Laboratory data

composition & method & unit cell \\
\hline
Pr2Si2O7 (G-type (β-Ca2P2O7)) & experiment & a = 5.405 Å, b = 8.674 Å, c = 12.996 Å \\
La2Co14B (P42/mnm, tetragonal, 298 K) & experiment & a = 8.67 Å \\
MoFe2 (P63/mmc, C14) & experiment & a = 4.73 Å, c = 7.72 Å \\
Pr2O2SO4 (powder, orthorhombic) & experiment & a = 4.245 Å \\
Au3Sm3Sb4 (I-43d, Au3Y3Sb4 type) & experiment & a = 9.909 Å \\
CoAsS (Pa-3, cobaltite) & experiment & a = 5.58 Å \\
Pu (δ', 738 K) & experiment & a = 3.34 Å, c = 4.44 Å \\
Ba(Mg0.5Te0.5)O3 ((NH4)3FeF6 type) & experiment & a = 8.13 Å \\
Zn(OH)2 (P-3m1, trigonal C6 type, high-pressure form) & experiment & a = 3.19 Å, c = 4.65 Å \\
HoMn2Si2 (I4/mmm, powder, ThCr2Si2 type) & experiment & a = 3.909 Å, c = 10.424 Å \\
NaBiSe2 (LiFeO2 type) & experiment & a = 5.852 Å \\
Cd10(VO4)6Cl2 (apatite) & experiment & c = 6.55 Å \\
LaMnO3 (powder, orthorhombic perovskite, doubled monoclinic pseudo-cell (a = c), 8% of Mn as Mn4+, 298 K) & experiment & a = 7.876 Å, b = 7.658 Å, c = 7.876 Å \\
Si (Fd-3m, diamond) & experiment & a = 5.432 Å \\
DyVO3 (orthorhombic perovskite, Pbnm, 298 K) & experiment & a = 5.297 Å, b = 5.608 Å, c = 7.59 Å \\
Si3N4 (β) & experiment & a = 7.607 Å, c = 2.911 Å \\
VN0.71 (Fm-3m, B1 (rock-salt)) & experiment & a = 4.07 Å \\
KRb1.29Cs(NH4)2.71Zn4Sn5S17 (tetragonal) & experiment & a = 13.818 Å, c = 10.046 Å \\
LiCs(PO3)2 & experiment & a = 19.44 Å, b = 19.027 Å, c = 13.222 Å \\
FeTiH2 & experiment & a = 4.706 Å, b = 2.835 Å, c = 4.697 Å \\
Sr(Cr0.5Re0.5)O3 (perovskite, (NH4)3FeF6 type) & experiment & a = 7.82 Å \\
NbAl3 (tetragonal) & experiment & a = 3.845 Å, c = 8.601 Å \\
Mo6Te8 & experiment & a = 10.2 Å, c = 11.65 Å \\
ZnMn2O4 (tetragonal distorted spinel) & experiment & a = 5.72 Å, c = 9.225 Å \\
SmFeNi4 & experiment & a = 4.954 Å, c = 4 Å \\
Cu2ZnSiS4 (α, orthorhombic) & experiment & c = 6.139 Å \\
RbCdCl3 (orthorhombic, KCdCl3 type) & experiment & a = 14.93 Å, b = 9.01 Å, c = 4.01 Å \\
NiAs2O4 (PbPb2O4 type) & experiment & a = 8.24 Å, c = 5.63 Å \\
KMnBP2O8(H2O)3 (hexagonal) & experiment & c = 16.139 Å \\
Mn2NiGa (tetragonal martensite, axes of the cubic parent cell) & experiment & a = 5.547 Å, c = 6.714 Å \\
Os (hexagonal, 298 K) & experiment & a = 2.735 Å, c = 4.319 Å \\
Li0.4Mg1.55Ti1.05O3.7F0.3 (Fd-3m, spinel) & experiment & a = 8.414 Å \\